When Mg2SnSe4 (orthorhombic) is measured, the unit cell is a = 13.41 Å, b = 7.87 Å, c = 6.43 Å.
Researchers measured Zn3Cd3Te2O12 (cubic) and found that its unit cell is a = 12.53 Å.
Researchers measured CoVO3 (triclinic distorted ilmenite, 298 K) and found that its unit cell is a = 4.98 Å, b = 5.411 Å, c = 4.929 Å.
Researchers measured NdCo9Si2 (I41/amd, polycrystal, BaCd11-derived tetragonal, along a) and found that its unit cell is a = 9.794 Å.
When Cd0.5Y3GeS7 (hexagonal) is measured, the unit cell is a = 9.818 Å, c = 5.743 Å.
When Hg0.82Re0.18Ba2Ca2Cu3O8 (powder, 1223, nominal composition, oxygen content 8+x not determined) is measured, the unit cell is a = 3.857 Å, c = 15.69 Å.
When SiC (powder, β (cubic), ball-milled, nanocrystalline, 7 nm grains) is measured, the unit cell is a = 4.357 Å.
Researchers measured ErSi2 (P6/mmm, AlB2 type, nominal composition, probably Si-deficient, along c) and found that its unit cell is c = 4.09 Å.